composition, source, refractive index
"Al2O3 (ceramic, visible light)", lab-measured, 1.76